Experimental results

formula	Néel temperature (experimental) [K]
LaMnO3 (perovskite, approximate, A-type order)	140
DyS	34
KMnF3 (approximate value)	88
Fe0.5Co0.5Si (cubic, helimagnetic ordering (long-period helix))	43.5
Dy	184
Mn3Pt (atomically ordered)	473
Er0.9Dy0.1	93
TbCo2Ge2	32
Co3O4 (Fd-3m, spinel)	33
CeAg2Si2	7.3
CeCoGe3 (I4mm, BaNiSn3 type, highest of three successive magnetic transitions)	21
Cr2O3	306.99
KFe3(SO4)2(OH)6 (R-3m, jarosite)	65.4
UNi2Al3 (weak magnetism)	4.6
Cu3Yb(SeO3)2O2Cl (Pmmn, powder, francisite)	34
La2NiO4.05 (Cmce, orthorhombic Cmca, 3D Néel order, oxygen excess about 0.05)	68
Er (sinusoidal wave to paramagnetic)	85
Fe2O3 (powder, α (haematite))	956
La2CuO4 (spin density wave onset, annealed at 673 K in oxygen flow)	220
MnNi	1140
TbFeO3 (Fe sublattice)	650
Nd0.5Sr0.5MnO3 (CE-type, coincides with charge ordering, from ferromagnetic state)	158
UIr2Ge2 (P4/nmm, high-temperature, CaBe2Ge2 type)	19
FePS3 (approximate, bulk to monolayer flakes)	118
Gd0.69Sc0.31	150
YCrO3 (perovskite)	141
LuVO3 (distorted perovskite, V sublattice)	101
PrNi2Si2	18
MoSr2YCu2O8 (P4/mmm, polycrystal, 1212-type tetragonal, oxygen content 8-delta, sample about 90% single-phase)	14
CeTl3 (Pm-3m, AuCu3 type)	3.85
CrAs (Pnma, MnP type, first-order transition)	272
GdBa2Cu3O7 (powder, Gd ordering)	2.22